- MoO3: heat of fusion (measured) 48.99 kJ/mol
- PbSiO3: heat of fusion (measured) 26.02 kJ/mol
- Li: heat of fusion (measured) 2.887 kJ/mol
- Mg: heat of fusion (measured) 8.4 kJ/mol
- PF3 (I): heat of fusion (measured) 0.9372 kJ/mol
- NbO2: heat of fusion (measured) 92 kJ/mol
- OsO4 (C2, monoclinic): heat of fusion (measured) 14.3 kJ/mol
- CaFe2O4: heat of fusion (measured) 108.37 kJ/mol
- ThCl4 (β): heat of fusion (measured) 61.463 kJ/mol
- Al: heat of fusion (measured) 10.59 kJ/mol
- NaTl: heat of fusion (measured) 17 kJ/mol
- Ga: heat of fusion (measured) 5.565 kJ/mol
- Pd (fcc): heat of fusion (measured) 16.74 kJ/mol
- Fe: heat of fusion (measured) 14.895 kJ/mol
- O3 (solid): heat of fusion (measured) 2.09 kJ/mol
- HI (I): heat of fusion (measured) 2.87 kJ/mol